{"formula": "Fe (pure, 299 K)", "source": "lab-measured", "thermal conductivity [W/(m K)]": 74}
{"formula": "SiO2 (amorphous, 358 K)", "source": "lab-measured", "thermal conductivity [W/(m K)]": 1.2}
{"formula": "USi3 (cubic, 349.8 K)", "source": "lab-measured", "thermal conductivity [W/(m K)]": 14.7}
{"formula": "Cu0.1TiS2 (polycrystal, lattice part, in-plane direction of sintered sample, in the basal plane, 800 K)", "source": "lab-measured", "thermal conductivity [W/(m K)]": 0.77}
{"formula": "Be", "source": "lab-measured", "thermal conductivity [W/(m K)]": 217}
{"formula": "(SnS)1.2(TiS2)2 (misfit layered, lattice part, in the basal plane, 670 K)", "source": "lab-measured", "thermal conductivity [W/(m K)]": 0.9}
{"formula": "ZnSe (polycrystal, vapor deposited, 773 K)", "source": "lab-measured", "thermal conductivity [W/(m K)]": 7}
{"formula": "HfO2 (298 to 698 K)", "source": "lab-measured", "thermal conductivity [W/(m K)]": 1.14}
{"formula": "Al2O3 (ceramic, 1673 K)", "source": "lab-measured", "thermal conductivity [W/(m K)]": 5.9}
{"formula": "SiO2 (quartz, in the basal plane, 473 K)", "source": "lab-measured", "thermal conductivity [W/(m K)]": 4.05}
{"formula": "SiO2 (amorphous, quartz glass)", "source": "lab-measured", "thermal conductivity [W/(m K)]": 1.51}
{"formula": "W (673 K)", "source": "lab-measured", "thermal conductivity [W/(m K)]": 134}
{"formula": "Ga2O3 (β, along [-201])", "source": "lab-measured", "thermal conductivity [W/(m K)]": 15}
{"formula": "MnSi1.73 (thermoelectric material)", "source": "lab-measured", "thermal conductivity [W/(m K)]": 8}
{"formula": "Ag (291 K)", "source": "lab-measured", "thermal conductivity [W/(m K)]": 420.9}
{"formula": "In (superconducting state, typical, depends on purity, 0.4 K)", "source": "lab-measured", "thermal conductivity [W/(m K)]": 1.2}
{"formula": "Si3N4 (ceramic, sintered reaction-bonded, Y2O3 and MgO additives, post-sintered 3 h at 1900 C)", "source": "lab-measured", "thermal conductivity [W/(m K)]": 100}
{"formula": "Ga2O3 (β, along [001])", "source": "lab-measured", "thermal conductivity [W/(m K)]": 17.6}
{"formula": "Al2O3 (R-3c, ceramic, α (corundum), 99.9% alumina, grain size 15-45 um, 373 K)", "source": "lab-measured", "thermal conductivity [W/(m K)]": 28.5}
{"formula": "ZrSiO4 (ceramic, zircon, 373 K)", "source": "lab-measured", "thermal conductivity [W/(m K)]": 5.8}
{"formula": "Al2O3 (ceramic, α, purity >99.9%, solid-state sintered, 298 K)", "source": "lab-measured", "thermal conductivity [W/(m K)]": 38.9}
{"formula": "Ni (commercially pure nickel (Ni 200), 299 K)", "source": "lab-measured", "thermal conductivity [W/(m K)]": 70.3}
{"formula": "C (diamond, Type I, 0.1-0.2% nitrogen, 293 K)", "source": "lab-measured", "thermal conductivity [W/(m K)]": 900}
{"formula": "LiSrAlF6 (Cr-doped laser crystal)", "source": "lab-measured", "thermal conductivity [W/(m K)]": 3.1}
{"formula": "GaN (298 K)", "source": "lab-measured", "thermal conductivity [W/(m K)]": 160}
{"formula": "Ga2Te3 (lowest value, nearly temperature independent)", "source": "lab-measured", "thermal conductivity [W/(m K)]": 0.5}
{"formula": "C (graphite, single crystal or low-porosity sintered, 1273 K)", "source": "lab-measured", "thermal conductivity [W/(m K)]": 62.3}
{"formula": "W (extrapolated from 323 K, 300 K)", "source": "lab-measured", "thermal conductivity [W/(m K)]": 182}
{"formula": "NH4Br (polycrystal, solid, pressed at 8,000 atm, 83 K)", "source": "lab-measured", "thermal conductivity [W/(m K)]": 6.7}
{"formula": "NaF (Fm-3m, 500 K)", "source": "lab-measured", "thermal conductivity [W/(m K)]": 8}
{"formula": "Al (bulk)", "source": "lab-measured", "thermal conductivity [W/(m K)]": 240}
{"formula": "Na0.2Ca0.8Al1.8Si2.2O8 (bytownite, bulk average, natural mineral, from water-saturated powder)", "source": "lab-measured", "thermal conductivity [W/(m K)]": 1.55}